Measured properties

compound & method & effective paramagnetic moment [μB] \\
\hline
Ba3(CrO4)2 (for Cr) & experiment & 1.71 \\
Mn0.3NbS2 (from data above 100 K, for Mn) & experiment & 5 \\
Cr(ClO4)2(H2O)6 (for Cr, 95 K) & experiment & 4.98 \\
Ho0.8Lu0.2B12 (reduced low-temperature value near 8 K, below high-temperature Curie-Weiss moment; H = 100 Oe, for Ho) & experiment & 9.5 \\
Nd2(SO4)3 (for Nd, 83 to 373 K) & experiment & 3.69 \\
Cs2OsF6 (for Os, 300 K) & experiment & 1.5 \\
VOCl2 (for V, 113 K) & experiment & 0.95 \\
CoGa0.5Rh1.5O4 (Fd-3m, spinel, quenched from 1073 K, for Co) & experiment & 4.68 \\
UAl0.6Ni4.4 (F-43m, UNi5 type, for U) & experiment & 1.96 \\
YNi3CuB (for Ni) & experiment & 0.5 \\
La13Cu9V4O38.5 (P63/m, fit below 20 K, coupled Cu3 trimers, for Cu) & experiment & 0.62 \\
MgGa1.9Mn0.1O4 (for Mn) & experiment & 5.2 \\
K2NiO3 (for Ni) & experiment & 2 \\
PrB6 (for Pr, 80 to 300 K) & experiment & 3.59 \\
Fe(SO4)(OH)(H2O)2 (parabutlerite, single-temperature value near room temperature, lowered by antiferromagnetic coupling, for Fe) & experiment & 3.3 \\
LiFePO4 (powder, olivine, carbon-free sample, about 0.3% Li vacancies, raised by magnetic polarons, for Fe) & experiment & 5.3 \\
MnPO4 (from Curie-Weiss law, for Mn) & experiment & 4.89 \\
Na3RhF7 (at room temperature, for Rh, 298 K) & experiment & 1.74 \\
Ti2FeRu4RhB2 (P4/mbm, fit above 250 K, for Fe) & experiment & 3.7 \\
TbCo2B2C (for Tb, along a) & experiment & 9.6 \\
AmI2 (for Am) & experiment & 6.7 \\
KO2 (IV, per O2- molecular ion, fit below 80 K, for O) & experiment & 1.76 \\
RhF4 (from room-temperature susceptibility, for Rh, 298 K) & experiment & 1.1 \\
(NH4)2Fe(SO4)2(H2O)6 (high spin, for Fe, 300 K) & experiment & 5.5 \\
TbB6 (for Tb) & experiment & 9.43 \\
Ho2O3 (apparent moment at room temperature, for Ho, 298 K) & experiment & 10.4 \\
Yb0.9Rh4Sb10.2Sn1.8 (Im-3, filled skutterudite, low-temperature fit, for Yb) & experiment & 2.76 \\
YBa2Cu2.7Fe0.3O6.96 (tetragonal 1-2-3, for Fe) & experiment & 3.7 \\
Ba2PrBiO6 (polycrystal, monoclinic double perovskite, citrate pyrolysis sample, for Pr) & experiment & 3.08 \\
LaMn6Al6 (R-3m, Th2Zn17 type, for Mn) & experiment & 2.6 \\
Ho0.6Gd0.4Al2 (average over both rare earths) & experiment & 9.62 \\
KOsF6 (approximate, Curie law, for Os) & experiment & 3.3 \\